{"formula": "FeCuCr4S8 (F-43m, powder, spinel, ordered tetrahedral cations)", "source": "measured", "unit cell": "a = 9.9 Å"}
{"formula": "Al5Sb3O14(OH)2 (bahianite)", "source": "measured", "unit cell": "a = 9.41 Å, b = 11.54 Å, c = 4.41 Å"}
{"formula": "BaCe0.4Zr0.4Y0.2O3 (Pm-3m, ceramic, cubic perovskite, oxygen-deficient, O3-delta)", "source": "measured", "unit cell": "a = 4.32 Å"}
{"formula": "CrEr2S4", "source": "measured", "unit cell": "a = 12.56 Å, b = 12.48 Å, c = 7.54 Å"}
{"formula": "Na24Al24Si72O192(H2O)90 (Im-3m, zeolite ZK-5)", "source": "measured", "unit cell": "a = 18.7 Å"}
{"formula": "LiYbS2 (rhombohedral)", "source": "measured", "unit cell": "a = 3.84 Å, c = 18.54 Å"}
{"formula": "Ru2Ge3", "source": "measured", "unit cell": "a = 11.46 Å, b = 9.24 Å, c = 5.72 Å"}
{"formula": "PbSeO3 (molybdomenite, monoclinic)", "source": "measured", "unit cell": "c = 6.63 Å"}
{"formula": "Ca4Al6O12F2 (hexagonal)", "source": "measured", "unit cell": "a = 17.29 Å, c = 7.01 Å"}
{"formula": "Al2O3 (α)", "source": "measured", "unit cell": "a = 4.76 Å, c = 12.95 Å"}
{"formula": "TaSe2 (P-3m1, 1T)", "source": "measured", "unit cell": "a = 3.48 Å, c = 6.26 Å"}
{"formula": "Ni3Nb (γ″ (body-centred tetragonal))", "source": "measured", "unit cell": "a = 3.62 Å, c = 7.41 Å"}
{"formula": "Li1.333Ti1.667O4 (Fd-3m, spinel)", "source": "measured", "unit cell": "a = 8.36 Å"}
{"formula": "Ta(Pd0.67Rh0.33)3 (γ, hP40)", "source": "measured", "unit cell": "a = 5.52 Å, c = 22.43 Å"}
{"formula": "GaTe", "source": "measured", "unit cell": "a = 17.4 Å, b = 10.46 Å, c = 4.08 Å"}
{"formula": "Ag7SiS5Br (cubic)", "source": "measured", "unit cell": "a = 10.58 Å"}
{"formula": "NaBH4 (Fm-3m, powder, NaCl-type)", "source": "measured", "unit cell": "a = 6.13 Å"}
{"formula": "Y0.99Tm0.01Se (Fm-3m, rock-salt)", "source": "measured", "unit cell": "a = 5.72 Å"}
{"formula": "Y2Be2Si2O8(OH)2 (hingganite-(Y), gadolinite type, synthetic)", "source": "measured", "unit cell": "a = 9.86 Å, b = 7.61 Å, c = 4.72 Å"}
{"formula": "K2HgFe(NO2)6 (J2_1 or related cubic structure)", "source": "measured", "unit cell": "a = 10.24 Å"}
{"formula": "MgSiO3 (perovskite, 300 K)", "source": "measured", "unit cell": "c = 6.9 Å"}
{"formula": "MoOCl3 (monoclinic)", "source": "measured", "unit cell": "a = 5.74 Å, b = 13.51 Å, c = 6.03 Å"}
{"formula": "Cs2TiCl6 (Fm-3m, K2PtCl6 type)", "source": "measured", "unit cell": "a = 10.22 Å"}
{"formula": "YBa2Cu3O7 (orthorhombic)", "source": "measured", "unit cell": "c = 11.63 Å"}
{"formula": "Ti2AlN (MAX phase)", "source": "measured", "unit cell": "a = 2.98 Å, c = 13.61 Å"}
{"formula": "LaNi5 (P6/mmm, CaCu5 type, annealed at 1000 °C for 12 days)", "source": "measured", "unit cell": "a = 5.01 Å, c = 3.98 Å"}
{"formula": "NaBr (Fm-3m, rocksalt)", "source": "measured", "unit cell": "a = 5.94 Å"}
{"formula": "NiFe2O3F (Fd-3m, spinel)", "source": "measured", "unit cell": "a = 8.36 Å"}
{"formula": "V2O3 (R-3c, corundum)", "source": "measured", "unit cell": "a = 4.95 Å"}
{"formula": "Ca2Mg0.4Al1.2Si1.4O7 (P-421m, powder, melilite)", "source": "measured", "unit cell": "a = 7.73 Å, c = 5.05 Å"}
{"formula": "Sn2Fe (I4/mcm, CuAl2 type (C16))", "source": "measured", "unit cell": "a = 6.52 Å, c = 5.31 Å"}
{"formula": "Ni5.33Nb0.67B2O10", "source": "measured", "unit cell": "a = 10.51 Å, b = 6.16 Å, c = 21.66 Å"}